Experiments find that PtB (hexagonal, theoretical density) has a density of 17.25 g/cm³.